Experimental results

Researchers measured HgTe (2.8e+18 carriers per cm³, at Fermi level, degenerate n-type, 4 K) and found that its electron mass is 0.052 m_e.

Researchers measured Si (from low-temperature measurements, transverse) and found that its electron mass is 0.19 m_e.

When ZnO (film, density-of-states, minimum value at low carrier density, sputtered film) is measured, the electron mass is 0.24 m_e.

When InAs (F-43m, zinc blende, 300 K) is measured, the electron mass is 0.021 m_e.

Researchers measured PbSe (fcc, transverse) and found that its electron mass is 0.041 m_e.

Researchers measured AlAs (X-valley conduction band minimum, transverse) and found that its electron mass is 0.25 m_e.

Researchers measured SiC (X-point minimum, n-type, photon energy 3.15 meV, transverse) and found that its electron mass is 0.247 m_e.

When AlSb (F-43m, zincblende) is measured, the electron mass is 0.92 m_e.